Laboratory data

By experiment, one obtains for Cr3C2 (rhombic, 293 to 2073 K) a linear thermal expansion coefficient of 12 10⁻⁶/K.
By experiment, one obtains for WC (298 to 773 K) a linear thermal expansion coefficient of 4.4 10⁻⁶/K.
Measurements on SiO2 (amorphous, mean over 0 to 100 °C, 273.15 to 373.15 K) yield a linear thermal expansion coefficient of 0.5 10⁻⁶/K.
By experiment, one obtains for Au (room temperature or 0-100 C mean) a linear thermal expansion coefficient of 14 10⁻⁶/K.
Measurements on Ir (Fm-3m, fcc, 298 to 1273 K) yield a linear thermal expansion coefficient of 7.9 10⁻⁶/K.
By experiment, one obtains for YBa2Cu3O7 (ceramic, 300 K) a linear thermal expansion coefficient of 11 10⁻⁶/K.
By experiment, one obtains for Al (99.5% pure, 293 to 373 K) a linear thermal expansion coefficient of 24 10⁻⁶/K.
Measurements on Fe2O3 (R-3c, corundum) yield a linear thermal expansion coefficient of 12 10⁻⁶/K.
By experiment, one obtains for Cr (Im-3m, bcc) a linear thermal expansion coefficient of 4.4 10⁻⁶/K.
Measurements on GeO2 (amorphous, glass, below Tg, 300 to 500 K) yield a linear thermal expansion coefficient of 7.7 10⁻⁶/K.
Measurements on CaTiO3 (298 to 1273 K) yield a linear thermal expansion coefficient of 14 10⁻⁶/K.
By experiment, one obtains for ZrB2 (ceramic, 298 to 373 K) a linear thermal expansion coefficient of 5.4 10⁻⁶/K.
Measurements on Ag3Sn (298 to 333 K) yield a linear thermal expansion coefficient of 21 10⁻⁶/K.
By experiment, one obtains for Ni (mean, mostly over 0-100 C) a linear thermal expansion coefficient of 12 10⁻⁶/K.
By experiment, one obtains for Cu (fcc, oxygen-free copper, 293 K) a linear thermal expansion coefficient of 16 10⁻⁶/K.
Measurements on C (diamond, type IIA) yield a linear thermal expansion coefficient of 1 10⁻⁶/K.
Measurements on BeO (ceramic, mean coefficient up to this temperature, 1273 K) yield a linear thermal expansion coefficient of 8.9 10⁻⁶/K.
By experiment, one obtains for Yb2O3 (300 to 1273 K) a linear thermal expansion coefficient of 9.3 10⁻⁶/K.
Measurements on MgAl2O4 (Fd-3m, spinel, 300 K) yield a linear thermal expansion coefficient of 7 10⁻⁶/K.
By experiment, one obtains for CaAl4O7 (373 to 1473 K) a linear thermal expansion coefficient of 4.5 10⁻⁶/K.
By experiment, one obtains for Ta2AlC a linear thermal expansion coefficient of 8 10⁻⁶/K.
Measurements on Cr0.964Si0.036 (98Cr-2Si by weight, well-annealed, provisional values, 500 K) yield a linear thermal expansion coefficient of 9.4 10⁻⁶/K.
Measurements on Yb (β, along a, 298 K) yield a linear thermal expansion coefficient of 26 10⁻⁶/K.
Measurements on Au (mean coefficient up to T, 1073 K) yield a linear thermal expansion coefficient of 16 10⁻⁶/K.
By experiment, one obtains for CaTi2ZrO7 a linear thermal expansion coefficient of 9 10⁻⁶/K.
Measurements on ZrSiO4 (ceramic, zircon, mean) yield a linear thermal expansion coefficient of 4 10⁻⁶/K.
Measurements on Cd (313 K) yield a linear thermal expansion coefficient of 31 10⁻⁶/K.
By experiment, one obtains for Dy (polycrystal, 273 to 373 K) a linear thermal expansion coefficient of 9 10⁻⁶/K.
By experiment, one obtains for FeO (wustite, 673 K) a linear thermal expansion coefficient of 13 10⁻⁶/K.
By experiment, one obtains for La0.8Ca0.2Cr0.9Co0.1O3 a linear thermal expansion coefficient of 11 10⁻⁶/K.
Measurements on Al2O3 (ceramic, rough typical value) yield a linear thermal expansion coefficient of 8 10⁻⁶/K.
Measurements on SrAl0.5Nb0.5O3 (cubic perovskite, 300 K) yield a linear thermal expansion coefficient of 8.5 10⁻⁶/K.